Researchers measured ZrW2O8 (β (cubic), 430 to 950 K) and found that its linear thermal expansion coefficient is -4.9 10⁻⁶/K.